Measured properties

formula, source, elastic constant C55 [GPa]
"KNbO3 (orthorhombic, constant electric field, 298 K)", measured, 28.5
Al2SiO4F2 (topaz), measured, 133